Laboratory data

Al2O3 (298 K) | measured | density 3.99 g/cm³
Co3V2O8 (P4332, powder, cubic metastable vacancy-ordered spinel, X-ray density) | measured | density 4.68 g/cm³
ZrO2 (P21/c, baddeleyite, 298 K) | measured | density 5.8267 g/cm³
K2Se(SO3)2 (P21/c) | measured | density 2.57 g/cm³